{"formula": "InP (acceptor, Fe3+/Fe2+ transition, In site, Gibbs free energy, for Fe, 298 K)", "source": "measured", "defect level below the conduction band [eV]": 0.49}
{"formula": "InP (acceptor, Fe2+/Fe3+, In site, enthalpy extrapolated to 0 K, for Fe)", "source": "measured", "defect level below the conduction band [eV]": 0.63}
{"formula": "Si (2-/- transition, for vacancy)", "source": "measured", "defect level below the conduction band [eV]": 0.09}
{"formula": "Si (donor, for Pb)", "source": "measured", "defect level below the conduction band [eV]": 0.17}
{"formula": "Si (B_i+ charge state, after electron irradiation, for B interstitial)", "source": "measured", "defect level below the conduction band [eV]": 0.13}
{"formula": "ZnO (donor, ionisation energy of singly ionised vacancy V_O+, for O vacancy)", "source": "measured", "defect level below the conduction band [eV]": 0.44}
{"formula": "SiC (6H, S center, for silicon vacancy complex)", "source": "measured", "defect level below the conduction band [eV]": 0.35}
{"formula": "Si (donor, for P)", "source": "measured", "defect level below the conduction band [eV]": 0.05}
{"formula": "Si (-/0 transition, emission activation energy, for Au)", "source": "measured", "defect level below the conduction band [eV]": 0.53}
{"formula": "Si (acceptor, for FeB pair)", "source": "measured", "defect level below the conduction band [eV]": 0.29}
{"formula": "GaN (carbon-related, for C)", "source": "measured", "defect level below the conduction band [eV]": 1.35}
{"formula": "Si (for vacancy-oxygen pair (OV))", "source": "measured", "defect level below the conduction band [eV]": 0.17}